{"formula": "K0.46Na0.46Li0.08Nb0.92Bi0.08O3 (ceramic, perovskite, at 1 kHz, pressureless sintered ceramic)", "source": "experimental", "static permittivity": 1410}
{"formula": "LiTaO3 (R3c, congruent composition, constant stress (unclamped), along c)", "source": "experimental", "static permittivity": 42}
{"formula": "MgNb2O6 (5 to 500 kHz, along a, 298 K)", "source": "experimental", "static permittivity": 16}
{"formula": "RbBr (298 K)", "source": "experimental", "static permittivity": 4.9}
{"formula": "CsI (300 K)", "source": "experimental", "static permittivity": 6.6}
{"formula": "Bi2WO6 (eps33, mono-domain, polar Z axis = a, along a, 298 K)", "source": "experimental", "static permittivity": 70}
{"formula": "KNbO3 (unclamped, ferroelectric mm2 phase, along c)", "source": "experimental", "static permittivity": 55}
{"formula": "C (Fd-3m, diamond, type IIa, at 1.6 MHz, 299 K)", "source": "experimental", "static permittivity": 5.7}